Values from experiment

In the laboratory, KAlSi3O8 (maximum microcline, 298.15 K) shows a standard entropy of 214 J/(mol K).
In the laboratory, FeF2 (298 K) shows a standard entropy of 87 J/(mol K).